Reported measurements

Experiments find that Fe2TiO4 (Fd-3m, ulvöspinel, inverse spinel, 298 K) has a unit cell of a = 8.534 Å.

Experiment gives LaF3 (P63/mmc, Z=2 subcell, 290 K) a unit cell of a = 4.149 Å.

Experiments find that Cs2RbNdF7 (cubic, (NH4)3ZrF7 type) has a unit cell of a = 9.748 Å.

Experiments find that CoBr2 (P-3m1, CdI2 type) has a unit cell of c = 6.12 Å.

Experiments find that SiC (α, wurtzite, 300 K) has a unit cell of a = 3.087 Å.

Experiments find that RhSi (P213) has a unit cell of a = 4.686 Å.

Experiment gives Rb2MnGe3S8 (orthorhombic) a unit cell of a = 7.276 Å, b = 12.167 Å, c = 16.835 Å.

Experiment gives Cu1.36Te (film, tetragonal γI) a unit cell of a = 3.98 Å, c = 6.12 Å.

Experiment gives Na (bcc) a unit cell of a = 4.225 Å.

Experiment gives Cu3AsSe3 (Fd-3m, mgriite) a unit cell of a = 5.53 Å.

Experiments find that TiSe (P63/mmc, NiAs type) has a unit cell of a = 3.575 Å.

Experiment gives AgBiS2 (α (cubic, high-temperature form), quenched high-temperature phase) a unit cell of a = 5.64 Å.